According to lab measurements, Pa (Im-3m, β, bcc, phase stable at 1165-1572 C) has a density of 13.87 g/cm³.
In the laboratory, Al28C6O21N6 (powder, rhombohedral, X-ray density) shows a density of 3.13 g/cm³.
In the laboratory, HIO3 (α) shows a density of 4.64 g/cm³.
According to lab measurements, ZnS (F-43m, sphalerite, pure) has a density of 4.06 g/cm³.
In the laboratory, CaFFeAs (P4/nmm, ZrCuSiAs type) shows a density of 4.89 g/cm³.
In the laboratory, C shows a density of 2.25 g/cm³.
According to lab measurements, NaClO3 (cubic, 298 K) has a density of 2.487 g/cm³.
According to lab measurements, CsF (cubic) has a density of 4.64 g/cm³.
According to lab measurements, W (technically pure) has a density of 19.3 g/cm³.
According to lab measurements, Rb1.57Mn0.95Sn2.05S6 (trigonal, calculated from X-ray cell) has a density of 3.391 g/cm³.
According to lab measurements, TiO2 (brookite, approximate, natural mineral) has a density of 4.14 g/cm³.
In the laboratory, InSn2Bi3Se8 (monoclinic, X-ray density) shows a density of 6.954 g/cm³.
In the laboratory, Mn2SiO4 (tephroite) shows a density of 4.1 g/cm³.
In the laboratory, Cu (annealed, adopted IACS standard value, 293 K) shows a density of 8.89 g/cm³.
In the laboratory, P (red, 298 K) shows a density of 2.16 g/cm³.
According to lab measurements, Fe3C (Pnma, cementite) has a density of 7.66 g/cm³.